GaP (F-43m, zincblende, indirect, 298 K) by measurement -> band gap 2.24 eV
K3WO3F3 (monoclinic, 298 K) by measurement -> band gap 4.3 eV
Al0.25Ga0.25In0.5P (disordered alloy, at direct-indirect crossover composition) by measurement -> band gap 2.25 eV
Si0.49Ge0.51 (polycrystal, indirect; annealed at 1223 K for 20 h; Ge content uncertain by 5%, optical absorption, 298 K) by measurement -> band gap 0.97 eV
AlSb (indirect, p-type, optical absorption, 300 K) by measurement -> band gap 1.62 eV
In2O3 by measurement -> band gap 2.7 eV
GaP (polycrystal, indirect, photovoltaic and luminescence) by measurement -> band gap 2.19 eV
ZnS (P63mc, wurtzite, low temperature, from optical absorption edge) by measurement -> band gap 3.91 eV
AgAlTe2 (I-42d, chalcopyrite, direct) by measurement -> band gap 2.27 eV
GaSb (F-43m, zincblende) by measurement -> band gap 0.67 eV
BiOBr (undoped, solvothermal microspheres) by measurement -> band gap 2.63 eV
AlAs (indirect, Γ to X, 300 K) by measurement -> band gap 2.15 eV
CdGa2Se4 (I-4, defect chalcopyrite, direct, unpolarized optical absorption) by measurement -> band gap 2.32 eV
AlAs (F-43m, zincblende, indirect, X minimum, 298 K) by measurement -> band gap 2.13 eV
CaO by measurement -> band gap 7.4 eV
GaP (zincblende, 300 K) by measurement -> band gap 2.25 eV
PbTe (4.2 K) by measurement -> band gap 0.19 eV
GaAs (F-43m, zincblende, direct) by measurement -> band gap 1.43 eV
CdGeAs2 (crystalline) by measurement -> band gap 0.53 eV
ZnSe (F-43m, zincblende, 2 K) by measurement -> band gap 2.82 eV
Hg0.554Cd0.446Te (77 K) by measurement -> band gap 0.5 eV
SiO2 (amorphous, film, approximate, electron photoemission) by measurement -> band gap 9.0 eV
AgBr (probably optical gap) by measurement -> band gap 2.8 eV
Mg0.22Zn0.78O (P63mc, film, wurtzite) by measurement -> band gap 3.72 eV
Ag2.7Sr6Sn4.3S16 (cubic) by measurement -> band gap 1.38 eV
Tl3VS4 (I-43m) by measurement -> band gap 1.8 eV
CdTe (cubic, direct, 4.2 K) by measurement -> band gap 1.61 eV
SiC (P63mc, 8H, 4.2 K) by measurement -> band gap 2.8 eV
BaSnO3 (Pm-3m, cubic perovskite, indirect, melt-grown, undoped, optical absorption, 298 K) by measurement -> band gap 2.99 eV
B (R-3m, β-rhombohedral, indirect interband, E parallel to c, extrapolated to 0 K, along c, 0 K) by measurement -> band gap 1.5 eV
BiCuSeO (P4/nmm, ZrSiCuAs type, approximate) by measurement -> band gap 0.8 eV
Nd0.5Sr0.5MnO3 (approximate; charge gap of charge-ordered state, low temperature, vacuum tunnelling) by measurement -> band gap 0.25 eV